Reported measurements

- NbC (ceramic, extrapolated to zero porosity, 298 K): Young's modulus (lab-measured) 520 GPa
- Cu (commercial-purity copper): Young's modulus (lab-measured) 117 GPa
- B4C (ceramic, hot-pressed): Young's modulus (lab-measured) 400 GPa
- Ta (473 K): Young's modulus (lab-measured) 179 GPa
- ZnS (polycrystal, chemical vapor deposited, standard grade, 293 K): Young's modulus (lab-measured) 74 GPa
- Al (polycrystal, piping material, 294 K): Young's modulus (lab-measured) 73 GPa
- Al2O3 (ceramic, nominal 99.9% Al2O3, typical value, 298 K): Young's modulus (lab-measured) 386 GPa
- Ti (wire, along its axis): Young's modulus (lab-measured) 115 GPa
- Al2O3 (ceramic, typical value): Young's modulus (lab-measured) 400 GPa
- SiO2 (amorphous, fused silica, 298 K): Young's modulus (lab-measured) 67 GPa
- Cd (hexagonal): Young's modulus (lab-measured) 55 GPa
- Ni (whisker, along whisker axis): Young's modulus (lab-measured) 200 GPa
- B4C: Young's modulus (lab-measured) 474 GPa
- Ti (300 K): Young's modulus (lab-measured) 115 GPa
- W (773 K): Young's modulus (lab-measured) 382 GPa
- Mg (298 K): Young's modulus (lab-measured) 45 GPa
- SiO2 (amorphous, fused silica, typical average value, 298 K): Young's modulus (lab-measured) 69 GPa
- Be (fibre or wire): Young's modulus (lab-measured) 245 GPa
- SiO2 (low quartz, 296 K): Young's modulus (lab-measured) 96 GPa
- Al2O3 (fiber): Young's modulus (lab-measured) 385 GPa
- Al2O3 (ceramic, hot-pressed, 99.7% dense): Young's modulus (lab-measured) 404 GPa
- SiO2 (amorphous, quartz glass): Young's modulus (lab-measured) 72 GPa
- AlN (ceramic, typical value): Young's modulus (lab-measured) 345 GPa
- Bi2Sr2CaCu2O8 (2212, in-plane direction undetermined, ideal beam shape assumed, in the basal plane, 300 K): Young's modulus (lab-measured) 70 GPa
- Al2O3 (ceramic, 1366 K): Young's modulus (lab-measured) 290 GPa
- Cu (polycrystal, hard drawn, approximate): Young's modulus (lab-measured) 110 GPa
- AlN (ceramic, hot pressed, 293 K): Young's modulus (lab-measured) 345 GPa
- SiC: Young's modulus (lab-measured) 320 GPa
- Pu (298 K): Young's modulus (lab-measured) 89 GPa
- TiC: Young's modulus (lab-measured) 449 GPa
- Ta (fibre or wire): Young's modulus (lab-measured) 185 GPa
- SiO2 (amorphous, optical fiber, typical value): Young's modulus (lab-measured) 73 GPa